For MoRe, the band gap is zero.

The band gap of Mo5Si3 is 0 eV, as it is metallic.

YMo6Se8 is a metallic conductor, and has no band gap.

SnMo6S8 is a metallic conductor, and has no band gap.